{"formula": "Co0.1Zr0.9 (P63/mmc, A3)", "source": "experimental", "superconducting temperature [K]": 3.9}
{"formula": "Mo3(Se0.5Te0.5)4 (Mo3Se4 type, upper end of transition width, zero pressure)", "source": "experimental", "superconducting temperature [K]": 2.95}
{"formula": "GdBa2Cu3O7 (Pmmm, ceramic, orthorhombic YBa2Cu3O7 type, zero resistance)", "source": "experimental", "superconducting temperature [K]": 91}
{"formula": "Gd1.2Mo6Se8", "source": "experimental", "superconducting temperature [K]": 5.5}